- Rh (film, at 220 nm): reflectance (experimental) 57.8 %
- Au (film, at 8000 nm): reflectance (experimental) 98.8 %
- NiAs2 (at 400 nm, pararammelsbergite, mean of measurements, unpolarised light, polished ore section): reflectance (experimental) 57.6 %
- Ag3SbS3 (at 540 nm, pyrargyrite, minimum): reflectance (experimental) 28 %